Experimental results

Q: What static permittivity has been measured for SiO2 (amorphous, at 100 MHz, 293 K)?
A: 3.75.

Task: give the experimental result for CoNb2O6 (ceramic, at microwave frequencies).
Answer: static permittivity 20.5

Q: What static permittivity has been measured for Al2O3 (ceramic, 99% alumina)?
A: 9.9.

Task: give the experimental result for LiNbO3 (epsilon33, clamped, along c).
Answer: static permittivity 28

Q: What static permittivity has been measured for SiC (F-43m, 3C, 298 K)?
A: 9.7.

Q: What static permittivity has been measured for BaTiO3 (approximate, along a, 298 K)?
A: 5000.

Q: What static permittivity has been measured for Pr0.7Gd0.3TiNbO6 (ceramic, microwave)?
A: 48.

Q: What static permittivity has been measured for LiNbO3 (parallel to polar axis, along c, 300 K)?
A: 30.

Task: give the experimental result for LiTaO3 (pyroelectric element orientation, 298 K).
Answer: static permittivity 47

Task: give the experimental result for RbCl0.6Br0.4 (Fm-3m, NaCl structure).
Answer: static permittivity 5.17

Task: give the experimental result for Al2O3 (commercial packaging insulator).
Answer: static permittivity 9.8

Q: What static permittivity has been measured for TiO2 (P42/mnm, ceramic, rutile, at 1 MHz, 351 K)?
A: 97.

Task: give the experimental result for SrLaAlO4 (Ruddlesden-Popper n=1, along c).
Answer: static permittivity 20

Task: give the experimental result for La0.75Mg0.5Nb0.25W0.25O3 (ceramic, perovskite, at microwave frequency).
Answer: static permittivity 25

Task: give the experimental result for LaLuO3 (amorphous, film, deposited at room temperature, annealed at 800 C for 5 min in N2).
Answer: static permittivity 30

Task: give the experimental result for BaNd2Ti5O14 (approximate value, at about 3.88 GHz).
Answer: static permittivity 77.6

Q: What static permittivity has been measured for ZnS (F-43m, zincblende, at about 100 MHz)?
A: 7.74.

Task: give the experimental result for Na0.49Bi0.49Ba0.02TiO3 (rhombohedral perovskite, unpoled, at 10 kHz, pseudocubic axes, along [001], 298 K).
Answer: static permittivity 770

Q: What static permittivity has been measured for Ca5Nb2Ti0.2Zr0.8O12 (ceramic, at microwave frequencies)?
A: 34.

Q: What static permittivity has been measured for LiNbO3 (in-plane clamped (partially clamped) plate, in the basal plane)?
A: 50.

Task: give the experimental result for KCl (at about 100 Hz).
Answer: static permittivity 4.94

Q: What static permittivity has been measured for BaZr0.35Ti0.65O3 (film, perovskite, polycrystalline film on Pt/Ti/SiO2/Si, zero bias field, at 100 kHz)?
A: 419.

Q: What static permittivity has been measured for CdS (n-type)?
A: 8.

Task: give the experimental result for NaH3(SeO3)2 (eps11, approximate, at 200 kHz, along a, 273 K).
Answer: static permittivity 75

Task: give the experimental result for SiO2 (quartz, one of three listed values).
Answer: static permittivity 4.42

Task: give the experimental result for Si (resistivity 10 ohm m).
Answer: static permittivity 11.9

Q: What static permittivity has been measured for SrTiO3 (ceramic, at 1 MHz, 293 K)?
A: 261.

Task: give the experimental result for ZnS (film, evaporated film).
Answer: static permittivity 10

Q: What static permittivity has been measured for NaBa2Nb5O15 (tetragonal, small-signal, along a, 298 K)?
A: 242.

Task: give the experimental result for Bi0.34Pb0.66Sc0.34Ti0.66O3 (film, tetragonal perovskite, sol-gel 250 nm film on Pt/Ti/SiO2/Si, multiple crystallization process, loss 0.08).
Answer: static permittivity 1429

Task: give the experimental result for BaTiO3 (tetragonal, constant stress, [111]-poled multidomain, 80 um domains, along [111], 298 K).
Answer: static permittivity 1299

Q: What static permittivity has been measured for ZnO (unclamped (constant stress), along c)?
A: 11.